Experiments find that CrB2 (300 to 1300 K) has a linear thermal expansion coefficient of 10.5 10⁻⁶/K.
Experiments find that Eu (300 K) has a linear thermal expansion coefficient of 40 10⁻⁶/K.
Experiments find that LiTaO3 (linear term of fit about 25 C, sample with Curie temperature 601 C, along c, 298 K) has a linear thermal expansion coefficient of 2.2 10⁻⁶/K.
Experiment gives I (along c, 293 K) a linear thermal expansion coefficient of 34 10⁻⁶/K.
Experiments find that Ni (polycrystal, electroformed, 99.8% pure, 273 to 373 K) has a linear thermal expansion coefficient of 13.5 10⁻⁶/K.
Experiment gives Na0.99Ag0.01Cl (NaCl doped with 1% Ag, 75 K) a linear thermal expansion coefficient of 18.95 10⁻⁶/K.
Experiment gives BN (ceramic, hexagonal, graphite-like, hot-pressed, textured, parallel to pressing direction, 294 to 1255 K) a linear thermal expansion coefficient of 7.51 10⁻⁶/K.
Experiments find that Al2O3 (ceramic, 96% alumina ceramic) has a linear thermal expansion coefficient of 7.1 10⁻⁶/K.
Experiments find that Cu (electrolytic tough pitch C11000, 298 K) has a linear thermal expansion coefficient of 17 10⁻⁶/K.
Experiments find that Nb2C (285 to 463 K) has a linear thermal expansion coefficient of 7 10⁻⁶/K.
Experiments find that Pb (Fm-3m, fcc, 283 to 373 K) has a linear thermal expansion coefficient of 29.5 10⁻⁶/K.
Experiments find that V2AlC (along c) has a linear thermal expansion coefficient of 10 10⁻⁶/K.
Experiments find that CdS (hexagonal, along c, 77 to 298 K) has a linear thermal expansion coefficient of 2.1 10⁻⁶/K.
Experiments find that Cu (soft, 273 to 373 K) has a linear thermal expansion coefficient of 16.5 10⁻⁶/K.
Experiment gives Ti2AlC a linear thermal expansion coefficient of 8.7 10⁻⁶/K.
Experiment gives NaAlSi3O8 (low albite, along b, 300 K) a linear thermal expansion coefficient of 4.7 10⁻⁶/K.